[lab-measured] U2Ni3Rh (Fd-3m, MgCu2 type): unit cell = a = 7.163 Å
[lab-measured] Se (beta, monoclinic): unit cell = a = 12.85 Å, b = 8.07 Å, c = 9.31 Å
[lab-measured] KMnF3 (monoclinic perovskite, 78 K): unit cell = a = 4.168 Å, b = 4.171 Å, c = 4.185 Å
[lab-measured] Ge8Pd21 (I41/a, Pt8Al21 type): unit cell = a = 13.067 Å, c = 10.033 Å
[lab-measured] NdNi2.8Ga2.2 (HoNi2.6Ga2.4 type): unit cell = a = 8.83 Å, c = 4.12 Å
[lab-measured] Nd2(SO4)3(H2O)8 (298 K): unit cell = a = 13.65 Å
[lab-measured] LuF3 (orthorhombic): unit cell = a = 6.181 Å, b = 6.731 Å, c = 4.446 Å
[lab-measured] CdNdTi2O6F (Fd-3m, pyrochlore): unit cell = a = 10.24 Å
[lab-measured] Ho2Si2O7 (powder, type B (triclinic)): unit cell = a = 6.664 Å, b = 6.674 Å, c = 12.11 Å
[lab-measured] Fe2O3 (ε): unit cell = a = 5.095 Å, b = 8.79 Å, c = 9.44 Å
[lab-measured] Ag3Pb6Sb11S24 (ramdohrite): unit cell = a = 19.24 Å, b = 13.08 Å, c = 8.73 Å
[lab-measured] CaSe: unit cell = a = 5.927 Å